Experimental results

Q: What thermal conductivity has been measured for Os (hcp)?
A: 105 W/(m K).